Laboratory data

Experiment gives SrSiO3 (amorphous, 298 K) a formation enthalpy of -364 kcal/mol.
Experiment gives PbBr2 a formation enthalpy of -66.27 kcal/mol.
Experiments find that Ag2F has a formation enthalpy of -50.3 kcal/mol.
Experiments find that WO3 (yellow form, 298 K) has a formation enthalpy of -201.45 kcal/mol.
Experiment gives Fe3Al2Si3O12 (almandine) a formation enthalpy of -1267.2 kcal/mol.
Experiment gives CoF3 (FeF3 type, 298 K) a formation enthalpy of -193.8 kcal/mol.
Experiment gives XeF4 (solid) a formation enthalpy of -60.1 kcal/mol.
Experiments find that CaAl2Si7O18(H2O)6 (heulandite) has a formation enthalpy of -2527.6 kcal/mol.
Experiments find that Cs2SO4 (β, 298 K) has a formation enthalpy of -339.38 kcal/mol.
Experiment gives NH4NO3 (solid) a formation enthalpy of -88 kcal/mol.
Experiment gives PbBr2 a formation enthalpy of -64.45 kcal/mol.
Experiments find that InI (298 K) has a formation enthalpy of -27.8 kcal/mol.
Experiments find that Fe3C has a formation enthalpy of 5.2 kcal/mol.
Experiments find that ZnS (298 K) has a formation enthalpy of -49.17 kcal/mol.
Experiment gives KTl (298 K) a formation enthalpy of -13.5 kcal/mol.
Experiment gives Ca(PO3)2 (amorphous, 298 K) a formation enthalpy of -587 kcal/mol.
Experiment gives CaAl2O4 (amorphous, glass, 298 K) a formation enthalpy of -545 kcal/mol.
Experiment gives AmOCl (298 K) a formation enthalpy of -227.6 kcal/mol.
Experiment gives FeWO4 (298 K) a formation enthalpy of -274.1 kcal/mol.
Experiments find that TiF4 has a formation enthalpy of -392 kcal/mol.
Experiments find that SiO2 (tridymite, 298 K) has a formation enthalpy of -209.4 kcal/mol.
Experiments find that Nd2S3 (298 K) has a formation enthalpy of -281.8 kcal/mol.
Experiments find that H2MoO4 (white form, 298 K) has a formation enthalpy of -256.9 kcal/mol.
Experiments find that AsI3 (298 K) has a formation enthalpy of -13.6 kcal/mol.